VCl2 (from Curie-Weiss fit with large Weiss constant, for V) | lab-measured | effective paramagnetic moment 4.15 μB
HoCoSi2 (Cmcm, CeNiSi2 type, for Ho) | lab-measured | effective paramagnetic moment 10.5 μB